In the laboratory, Ca1.46AlSi0.55O6H3.78 (Ia-3d, katoite hydrogarnet) shows a unit cell of a = 12.27 Å.